Pr2Rh3Ge5 (U2Co3Si5 type) was studied experimentally, and its unit cell equals a = 10.073 Å, b = 12.09 Å, c = 5.969 Å.
As measured, Ba6Ni25S27 (Pm-3m, djerfisherite type) is found to have a unit cell of a = 10.057 Å.
As measured, CsZnDyTe3 (orthorhombic, 153 K) is found to have a unit cell of a = 4.384 Å, b = 16.709 Å, c = 11.619 Å.
Am2(CO3)3(H2O)2 was studied experimentally, and its unit cell equals a = 14.09 Å.
As measured, TlYbSe2 (monoclinic) is found to have a unit cell of a = 7.2 Å, b = 16.21 Å, c = 4.19 Å.
TaNi3 (D0a) was studied experimentally, and its unit cell equals a = 5.11 Å, b = 4.25 Å, c = 4.54 Å.
Al2O3 (monoclinic) was studied experimentally, and its unit cell equals a = 11.85 Å, b = 2.9 Å, c = 5.62 Å.
Al2O3 (Fd-3m, γ) was studied experimentally, and its unit cell equals a = 7.94 Å.